compound, source, band gap [eV]
"GaN (P63mc, wurtzite, direct, cryogenic temperature)", measured, 3.5
GaAs (300 K), measured, 1.5
ZnS (host lattice of Ag-doped phosphor), measured, 3.8
AgGaS2 (direct), measured, 2.7
"CsBi4Te6 (C2/m, approximate value)", measured, 0.1
"CdSe (direct, mainly room-temperature values)", measured, 1.74
"C (diamond, approximate value)", measured, 5.6
BaTiO3, measured, 3.25
"CdS (film, direct, chemical bath deposited)", measured, 2.4
"GaAs (low-temperature limit, 0 K)", measured, 1.52
K4GeSe4 (cubic), measured, 2.46
Ag2Ga2SiSe6 (300 K), measured, 1.97
"SnS (indirect, E parallel to b, along b, 300 K)", measured, 1.09
Pb0.94Sn0.06Se (77 K), measured, 0.1
"GaN0.027As0.973 (film, approximate, barrier layer in quantum well structure, photomodulated reflectance, 300 K)", measured, 1.1
CdS (0 K), measured, 2.58